FeTiO3 | lab-measured | Curie-Weiss temperature 17 K
DyPt2Si2 | lab-measured | Curie-Weiss temperature 37 K
NdNiAl (Fe2P type) | lab-measured | Curie-Weiss temperature 5 K
CeTl (fit above about 73 K) | lab-measured | Curie-Weiss temperature -22 K
PrO2 | lab-measured | Curie-Weiss temperature -104 K
Fe0.9625Sn0.0375 (bcc) | lab-measured | Curie-Weiss temperature 1084 K
TmNi2P2 | lab-measured | Curie-Weiss temperature 5 K
PrCo2Si2 | lab-measured | Curie-Weiss temperature -40 K
Fe2O3 (α, from susceptibility well above the Néel temperature) | lab-measured | Curie-Weiss temperature -2940 K
Cr3Se4 (monoclinic, distorted NiAs type) | lab-measured | Curie-Weiss temperature -3 K
Er3Al2 | lab-measured | Curie-Weiss temperature -3 K
MnO (fcc) | lab-measured | Curie-Weiss temperature -610 K
ErCo1.85V0.15H3.8 (Fd-3m, MgCu2 type) | lab-measured | Curie-Weiss temperature -6 K
MnAs0.75Sb0.25 | lab-measured | Curie-Weiss temperature 368 K
CuF2 (monoclinic) | lab-measured | Curie-Weiss temperature -200 K
SmFe5Al7 (I4/mmm, ThMn12 type) | lab-measured | Curie-Weiss temperature 265 K
NaTbMnWO6 (P21) | lab-measured | Curie-Weiss temperature -27 K
Dy3Ga5O12 (garnet) | lab-measured | Curie-Weiss temperature -0.26 K
N2H6FeF5 | lab-measured | Curie-Weiss temperature -150 K
YbNiB4 (polycrystal) | lab-measured | Curie-Weiss temperature -124 K
Pr0.97Co4Sb9.52Ge2.61 (polycrystal, filled skutterudite, modified Curie-Weiss fit, 30-250 K only) | lab-measured | Curie-Weiss temperature -27 K
Gd0.5Er0.5Cr0.8Mn0.2O3 (high-temperature paramagnetic region, 100 Oe) | lab-measured | Curie-Weiss temperature -26.29 K
Ce2Sn3 | lab-measured | Curie-Weiss temperature -8 K
Gd2NiB10 (Pbam) | lab-measured | Curie-Weiss temperature -28 K